## C (diamond, adiabatic, 298 K)
Experimental results
elastic constant C11: 1076 GPa

## NaNH4SeO4(H2O)2 (293 K)
Experimental results
elastic constant C11: 28.63 GPa